Measured properties

## BeO (ceramic, 99.5% pure, 811 K)
Measured results
thermal conductivity: 69.2 W/(m K)